Another example is Hg2TeBr3, with a band gap of about 2.03 eV.

Cu2Te is known to have a band gap of approximately 1.04 eV.

The conduction band of Te2I lies about 0.69 eV above its valence band.

E_g(BiTeI) = 0.38 eV.

The accepted value for the band gap of Te2Br is approximately 0.6 eV.

It takes 0.73 eV to lift an electron across the band gap of AgTe.

Mo3Tc has no band gap: it is a metal.

TbMo6Se8 is a metal, with no band gap.

The band gap of Tb is 0 eV, as it is metallic.

For TbB12, the band gap is zero.